Laboratory data

| formula | melting point [°C], measured |
|---|---|
| CrCl2 | 814 |
| FeCl3 (hexagonal) | 308 |
| Fe3O4 (Fd-3m, magnetite) | 1590 |
| Ca4V2O9 | 1250 |
| MnBr2(H2O)4 (incongruent, passes into monohydrate) | 64 |
| MnSO4(H2O)5 | 54 |
| SrZrO3 | 2800 |
| Pb6Bi2Se9 (β, NaCl-type cubic, incongruent) | 867 |
| Fe0.571Mn0.267Si0.112Cr0.050 | 1330 |
| AgBr (Fm-3m, rock-salt) | 427 |
| KHgI3 | 105 |
| Sb2O3 (orthorhombic) | 656 |
| Ti3Au (Pm-3n, A15, congruent) | 1400 |
| WO3 (possibly slightly oxygen-deficient) | 1470 |
| Fe3P | 1160 |
| NH2OH (solid) | 33 |
| Na4Nb3Cl12 (incongruent) | 704 |
| HfO2 | 2800 |
| VC | 2700 |
| KNb3O8 (incongruent) | 1230 |
| Ba3WO6 (congruent) | 1770 |
| H2 (solid, ortho-para equilibrium) | -259 |
| Pt (freezing point) | 1770 |
| Cd4GeSe6 (incongruent) | 840 |
| SrZnF4 | 729 |
| YbCl3 | 875 |
| ThO2 (Fm-3m, CaF2 type) | 3370 |
| InI3 | 210 |
| Sc2(WO4)3 | 1620 |
| Ti | 1660 |
| PtSb2 (Pa-3, pyrite) | 1230 |
| SrAl0.5Ta0.5O3 (congruent) | 1900 |